Laboratory data

## FeSO4(H2O) (at 589 nm, greatest principal value)
Experimental results
refractive index: 1.663

## Fe6(PO4)4(OH)5(H2O)4 (C2/c, at 589 nm, beraunite, least principal value)
Experimental results
refractive index: 1.775

## InAs (F-43m, zincblende, at band-gap photon energy, approximate, 298 K)
Experimental results
refractive index: 3.52

## Na2TiF6 (at 589 nm, hexagonal, in the basal plane)
Experimental results
refractive index: 1.419

## GaAs (at the band-gap energy)
Experimental results
refractive index: 3.62

## Al2SiO4F2 (Pnma, topaz, red light, natural Schneckenstein crystal, middle principal value)
Experimental results
refractive index: 1.616

## NaAlSi2O6 (at 589 nm, jadeite, greatest principal value)
Experimental results
refractive index: 1.673

## Na0.16Ca3.84Al5.88Si6.12O24.96Cl0.04 (at 600 nm, scapolite, natural meionite, in the basal plane)
Experimental results
refractive index: 1.5897

## Li2SiO3 (at 589 nm, greatest principal value)
Experimental results
refractive index: 1.609

## CaCO3 (aragonite, listed as ordinary, greatest principal value)
Experimental results
refractive index: 1.693

## NaI (at 589 nm, 298 K)
Experimental results
refractive index: 1.7745

## LiAlSi2O6 (C2, at 589 nm, spodumene, greatest principal value)
Experimental results
refractive index: 1.677

## Na4P2O6(H2O)10 (at 535 nm, middle principal value)
Experimental results
refractive index: 1.4852

## Mg3(PO4)2 (at 589 nm, farringtonite, greatest principal value)
Experimental results
refractive index: 1.559

## Pb2MoO5 (at 633 nm)
Experimental results
refractive index: 2.18

## (NH4)2SO4 (at 431 nm, middle principal value, 298 K)
Experimental results
refractive index: 1.534

## KGd(WO4)2 (at 1060 nm, from Sellmeier fit, least principal value)
Experimental results
refractive index: 1.979

## Mg2Ca5O(SiO3)6 (at 589 nm, middle principal value)
Experimental results
refractive index: 1.627

## (UO3)2(V2O5)3(H2O)15 (at 589 nm, uvanite, middle principal value)
Experimental results
refractive index: 1.879

## NaCa2Mg4AlSi6Al2O22(OH)2 (at 589 nm, hastingsite, least principal value)
Experimental results
refractive index: 1.62

## MgF2 (film, at 550 nm)
Experimental results
refractive index: 1.38

## GaAs (at 1549.4 nm, 298 K)
Experimental results
refractive index: 3.374

## Si (static (long-wavelength) value)
Experimental results
refractive index: 3.42

## MgAl2O4 (at 589.3 nm, 300 K)
Experimental results
refractive index: 1.718